- K3Cu(CN)4 (R32, trigonal): density (experimental) 2.03 g/cm³
- Cs2ZnSn3S8 (β, cubic, calculated from X-ray cell): density (experimental) 3.795 g/cm³
- SrI2: density (experimental) 4.5 g/cm³
- V2O5 (given as relative density): density (experimental) 3.4 g/cm³
- Ge3.25Sn1.10Sb1.10Te6 (trigonal): density (experimental) 6.32 g/cm³
- Ag3Yb5 (I4/mcm, Cr5B3 type, X-ray density): density (experimental) 8.41 g/cm³
- CaCO3 (aragonite, specific gravity): density (experimental) 2.9 g/cm³
- Fe (Im-3m, bcc, theoretical (X-ray) density): density (experimental) 7.874 g/cm³
- Li2MnSnS4 (β, monoclinic, calculated from X-ray cell): density (experimental) 2.981 g/cm³
- Te (amorphous, brown form, given as specific gravity): density (experimental) 6.015 g/cm³
- BaUO3 (Pm-3m, cubic perovskite): density (experimental) 8.25 g/cm³
- Fe (99.9% Fe, wrought, approximate, 289 K): density (experimental) 7.86 g/cm³
- Na2PtCl6(H2O)6 (triclinic): density (experimental) 2.5 g/cm³
- SiO2 (γ-tridymite (low-temperature, orthorhombic), 293 K): density (experimental) 2.31 g/cm³
- Y (printed as specific gravity): density (experimental) 4.457 g/cm³
- Fe3S4 (greigite): density (experimental) 4.079 g/cm³
- K3AgO2 (P212121): density (experimental) 3.45 g/cm³
- Cu3As (hexagonal): density (experimental) 8 g/cm³
- Ag8GeS6 (argyrodite, natural mineral, Freiberg): density (experimental) 6.15 g/cm³
- Na2HPO4(H2O)7: density (experimental) 1.68 g/cm³
- SiO2 (film, thermal oxide grown at 1100 C): density (experimental) 2.2 g/cm³
- HgO (montroydite, orthorhombic, 277 K): density (experimental) 11.1 g/cm³
- MnFe2O4 (jacobsite): density (experimental) 4.7 g/cm³
- VB2: density (experimental) 5 g/cm³